Values from experiment

| compound | Néel temperature [K], lab-measured |
|---|---|
| MnAu3 (orthorhombic, approximate) | 150 |
| Fe0.5W0.5O1.5F1.5 (powder, annealed 45 h at 600 C, disordered) | 150 |
| Tb (helical to paramagnetic) | 229 |
| YbFeO3 | 627 |
| Ba2CoO4 (Pnma, orthorhombic) | 23 |
| CaMnSiO4 (Pnma, olivine) | 9 |
| HoAu2 | 9 |
| ErCo2Si2 | 6 |
| DyAg2In (Fm-3m, L2_1 (Heusler)) | 3.5 |
| Ta2Mn4O9 | 104 |
| Ho (P63/mmc, hcp, approximate) | 130 |
| CeCu5Au | 2.3 |